Q: What unit cell has been measured for YNiGe (TiNiSi type)?
A: a = 6.97 Å, b = 4.212 Å, c = 7.258 Å.

Task: give the experimental result for CuWO4 (distorted wolframite).
Answer: unit cell a = 4.703 Å, b = 5.839 Å, c = 4.878 Å

Task: give the experimental result for NaWF6 (powder, cubic, NaSbF6 type).
Answer: unit cell a = 8.18 Å

Task: give the experimental result for Bi9Fe5Ti3O27 (orthorhombic).
Answer: unit cell a = 5.491 Å, b = 5.502 Å, c = 76.2 Å

Task: give the experimental result for Mn (A13, 293 K).
Answer: unit cell a = 6.3 Å

Q: What unit cell has been measured for H2O (I41/amd, ice VIII, metastable at atmospheric pressure, 110 K)?
A: a = 4.8 Å, c = 6.99 Å.

Q: What unit cell has been measured for V2CsP5O16?
A: a = 7.538 Å, b = 9.41 Å, c = 10.173 Å.

Task: give the experimental result for BaCeOF3 (fluorite type).
Answer: unit cell a = 6.12 Å

Q: What unit cell has been measured for ZrLa2Se5 (orthorhombic)?
A: a = 12.058 Å, b = 7.719 Å, c = 8.505 Å.

Q: What unit cell has been measured for Fe0.67N0.33 (ε, hexagonal)?
A: a = 2.77 Å, c = 4.42 Å.

Q: What unit cell has been measured for Cl (orthorhombic, 113 K)?
A: a = 6.24 Å, b = 8.26 Å, c = 4.48 Å.

Q: What unit cell has been measured for I2O5?
A: a = 11.036 Å, b = 5.063 Å, c = 8.135 Å.

Q: What unit cell has been measured for CaB3O5(OH) (fabianite)?
A: a = 6.593 Å, b = 10.488 Å, c = 6.365 Å.

Q: What unit cell has been measured for K2SiF6 (Fm-3m, powder, cubic Fm-3m, Mn4+ doped phosphor)?
A: a = 8.131 Å.

Q: What unit cell has been measured for RbCoF4?
A: a = 12.222 Å, c = 12.356 Å.

Task: give the experimental result for Gd (Im-3m, bcc, 1535 K).
Answer: unit cell a = 4.06 Å

Task: give the experimental result for Cd3P2 (tetragonal).
Answer: unit cell a = 8.76 Å, c = 12.31 Å

Q: What unit cell has been measured for Ti0.625Rh0.375 (Pm-3m, CsCl type)?
A: a = 3.12 Å.

Task: give the experimental result for Cu2Te (cubic high-temperature, high-temperature phase, above 568 C).
Answer: unit cell a = 6.12 Å

Task: give the experimental result for PdF2 (cubic, distorted fluorite type).
Answer: unit cell a = 5.32 Å

Q: What unit cell has been measured for SmS (film, metallic mixed-valence state, film)?
A: a = 5.72 Å.

Task: give the experimental result for Mo31Cr18Co51 (R-3, R phase).
Answer: unit cell a = 10.9 Å, c = 19.3 Å

Q: What unit cell has been measured for PdAsSe (Pa-3, kalungaite, cubic)?
A: a = 6.089 Å.

Task: give the experimental result for Fe14BPr2H5 (tetragonal).
Answer: unit cell a = 9.006 Å, c = 12.464 Å